Experiments find that Ir (mean of repeated cooldowns) has a superconducting temperature of 0.099 K.

Experiment gives Rb0.24WO3 (hexagonal tungsten bronze, approximate value) a superconducting temperature of 1 K.

Experiments find that HgBa2CuO4 (tetragonal Hg-1201) has a superconducting temperature of 94 K.

Experiment gives Nb0.358Ti0.642 (Nb-48 wt% Ti) a superconducting temperature of 9.5 K.

Experiments find that RbCs2C60 (ambient pressure) has a superconducting temperature of 33 K.

Experiment gives Ti0.495V0.5Ta0.005 (polycrystal, β, as-cast) a superconducting temperature of 7.8 K.

Experiment gives V3Ga (A15, approximate, formed at 800 C) a superconducting temperature of 14 K.

Experiments find that MgB2 (polycrystal, onset) has a superconducting temperature of 39 K.

Experiments find that OsReY has a superconducting temperature of 2 K.

Experiments find that GdBa2Cu3O7 (film, epitaxial (001) MOCVD film on LaAlO3, oxygen annealed) has a superconducting temperature of 91 K.

Experiment gives YBa2Cu3O7 (approximate maximum at optimal doping) a superconducting temperature of 90 K.

Experiments find that YbGa1.31Si0.69 (P6/mmm, polycrystal, AlB2 type, onset) has a superconducting temperature of 1.9 K.

Experiments find that TlBa2Ca2Cu3O9 has a superconducting temperature of 105 K.

Experiment gives Rb2CsC60 (fcc) a superconducting temperature of 31 K.

Experiments find that V3Ga (Pm-3n, A15, annealed 3 weeks at 610 °C, slow cooled) has a superconducting temperature of 15 K.

Experiments find that NbO (cubic) has a superconducting temperature of 1.4 K.

Experiments find that Rb3C60 has a superconducting temperature of 30 K.

Experiment gives YBa2Cu3O7 (ceramic, orthorhombic perovskite, approximate; oxygen-deficient O7-y) a superconducting temperature of 90 K.

Experiments find that Tc0.9988Ni0.0012 (hcp) has a superconducting temperature of 7.8 K.

Experiments find that YbBa2Cu3O7 has a superconducting temperature of 87 K.

Experiments find that Mo6Se7Br (Chevrel phase, rhombohedral) has a superconducting temperature of 7.1 K.

Experiments find that Co0.2Ni0.1Cu0.1Rh0.3Ir0.3Zr2 (I4/mcm, CuAl2-type tetragonal) has a superconducting temperature of 8 K.

Experiments find that CsNa2C60 (fcc, diamagnetic onset) has a superconducting temperature of 12 K.

Experiments find that HgBa2Ca2Cu3O8 (P4/mmm, maximum Tc, oxygen content 8+δ) has a superconducting temperature of 135 K.